Values from experiment

compound	refractive index (experimental)
CePO4 (at 589 nm, monazite, natural mineral, mixed rare earths, least principal value)	1.8
Na2S2O3(H2O)5 (at 535 nm, middle principal value)	1.5117
Fe2(SO4)3 (at 589 nm, uniaxial form, in the basal plane)	1.77
K (at 10150 nm, bulk, measured behind KBr)	4.77
Au (at 589 nm, 300 K)	0.18
KFe(SO4)2(H2O)12 (at 589 nm, alum, 280 to 284 K)	1.4817
CoSO3(H2O)6 (at 589 nm, in the basal plane)	1.553
Te (at 489 nm, in the basal plane)	3.76